Experimental results

- Er0.9Tb0.1 (on cooling, transition to conical ferromagnetic structure): Curie temperature (lab-measured) 24 K
- MnCu2Al (ordered β-phase): Curie temperature (lab-measured) 630 K